Values from experiment

Q: What unit cell has been measured for Al2(PO4)(OH)3(H2O) (senegalite)?
A: a = 9.693 Å, b = 7.596 Å, c = 7.66 Å.

Task: give the experimental result for CuPb(TeO3)2 (cubic).
Answer: unit cell a = 12.514 Å

Task: give the experimental result for CsBO2.
Answer: unit cell a = 13.637 Å

Q: What unit cell has been measured for Ca4Nd6(SiO4)6(OH)2 (apatite, fired in N2+H2O+H2, OH content disputed)?
A: a = 9.52 Å, c = 7.02 Å.

Task: give the experimental result for AmBr3 (PuBr3 type).
Answer: unit cell a = 12.6 Å, c = 9.11 Å

Q: What unit cell has been measured for CuNdPbS3 (orthorhombic)?
A: a = 8.2 Å, b = 8.8 Å, c = 7.92 Å.

Task: give the experimental result for RbH (cubic).
Answer: unit cell a = 6.052 Å

Q: What unit cell has been measured for Zn3As2 (P42/nmc)?
A: a = 8.33 Å, c = 11.78 Å.